Laboratory data

- Pb0.75Ca0.25Cr0.5Nb0.5O3 (ceramic, at microwave frequency): static permittivity (lab-measured) 48
- BeO (hexagonal, along c): static permittivity (lab-measured) 7.66
- SiO2 (amorphous, fused quartz, approximate): static permittivity (lab-measured) 3.78
- SiO2 (quartz, Z-cut, at 100 GHz): static permittivity (lab-measured) 4.4
- ((K0.5Na0.5)(Nb0.965Sb0.035)O3)0.96(CaZrO3)0.01((Bi0.5K0.5)HfO3)0.03 (ceramic, 001-textured, F001 98%, approximate): static permittivity (lab-measured) 2100
- CaTiO3 (ceramic, at 1 MHz, 355 K): static permittivity (lab-measured) 156
- Y2O3 (298 K): static permittivity (lab-measured) 11.3
- ZnWO4 (at 5 to 500 kHz, along b, 298 K): static permittivity (lab-measured) 16.1
- SrLaAlO4 (tetragonal, K2NiF4 type, one of two listed values): static permittivity (lab-measured) 20.02
- SiO2 (amorphous, film, approximate value): static permittivity (lab-measured) 3.8
- ZrO2 (approximate, gate dielectric): static permittivity (lab-measured) 24
- BP (F-43m, sphalerite): static permittivity (lab-measured) 11.6